- SnO2 (tetragonal, 298 K): formation enthalpy (lab-measured) -578 kJ/mol
- Li2UO4 (298.15 K): formation enthalpy (lab-measured) -1970 kJ/mol
- CuCN (298 K): formation enthalpy (lab-measured) 95 kJ/mol
- GaTe (298 K): formation enthalpy (lab-measured) -79 kJ/mol
- ZrC (298 K): formation enthalpy (lab-measured) -185 kJ/mol
- Ca(OH)2 (trigonal): formation enthalpy (lab-measured) -985 kJ/mol
- As4S4 (α, monoclinic, 298.15 K): formation enthalpy (lab-measured) -146 kJ/mol
- PCl5: formation enthalpy (lab-measured) -444 kJ/mol
- BiSe (298.15 K): formation enthalpy (lab-measured) -48 kJ/mol
- MnCl2 (R-3m, 298 K): formation enthalpy (lab-measured) -481 kJ/mol
- CrSi2 (298.15 K): formation enthalpy (lab-measured) -77 kJ/mol
- RbO2 (tetragonal CaC2 type, 298 K): formation enthalpy (lab-measured) -285 kJ/mol
- FeS: formation enthalpy (lab-measured) -96 kJ/mol
- ThC1.94 (298 K): formation enthalpy (lab-measured) -146 kJ/mol
- CsI (Pm-3m, B2, 298.15 K): formation enthalpy (lab-measured) -347 kJ/mol
- CaSO4 (298 K): formation enthalpy (lab-measured) -1430 kJ/mol
- H0.93MoO3 (298 K): formation enthalpy (lab-measured) -796 kJ/mol
- Pb3O4 (red, 298 K): formation enthalpy (lab-measured) -735 kJ/mol
- AuSn2 (ε, 273 K): formation enthalpy (lab-measured) -42 kJ/mol
- NaHF2 (298 K): formation enthalpy (lab-measured) -915 kJ/mol
- MgCO3 (trigonal): formation enthalpy (lab-measured) -1100 kJ/mol
- CaMgSiO4 (monticellite, 298.15 K): formation enthalpy (lab-measured) -2260 kJ/mol
- NH4H2AsO4 (298 K): formation enthalpy (lab-measured) -1050 kJ/mol
- TeCl4 (298 K): formation enthalpy (lab-measured) -324 kJ/mol
- SnCl2 (rhombic, 298 K): formation enthalpy (lab-measured) -331 kJ/mol
- CdI2 (298 K): formation enthalpy (lab-measured) -204 kJ/mol
- Na2SiO3 (298 K): formation enthalpy (lab-measured) -1550 kJ/mol
- Al(OH)3 (monoclinic, 298.15 K): formation enthalpy (lab-measured) -1300 kJ/mol
- Ca(H2PO2)2 (298 K): formation enthalpy (lab-measured) -1750 kJ/mol
- GaP (cubic, 298 K): formation enthalpy (lab-measured) -102 kJ/mol
- Sb4O6 (orthorhombic, 298 K): formation enthalpy (lab-measured) -1400 kJ/mol
- NiTe (P63/mmc, NiAs type, 298 K): formation enthalpy (lab-measured) -38 kJ/mol